Reported measurements

According to lab measurements, Cu2Ge0.5Sn0.5Se3 (solid solution, as synthesised, not annealed) has a thermal conductivity of 3.6 W/(m K).